- CsMgI3 (P63/mmc, CsNiCl3 type, approximate value): band gap (experimental) 4.8 eV
- Ag2PbSiS4 (orthorhombic): band gap (experimental) 1.9 eV